Values from experiment

formula & method & thermal conductivity [W/(m K)] \\
\hline
Ag (99.99% pure, 673 K) & experiment & 401 \\
HfC (ceramic, 298 K) & experiment & 22.3 \\
CrB2 (ceramic, hexagonal, 298 K) & experiment & 20.5 \\
I (300 K) & experiment & 0.449 \\
Fe (273 K) & experiment & 83.5 \\
Cr3C2 (orthorhombic, 293 K) & experiment & 19.26 \\
Ge (100 K) & experiment & 201 \\
Zn (373 K) & experiment & 110 \\
MgAl2O4 (Fd-3m, spinel, approximate, 373 K) & experiment & 14.8 \\
(Zr0.5Hf0.5)0.99Nb0.01NiSn (F-43m, half-Heusler, 298 K) & experiment & 5.2 \\
CoSb3 (skutterudite, lattice part, approximate) & experiment & 10 \\
CuSbTe2 & experiment & 1.34 \\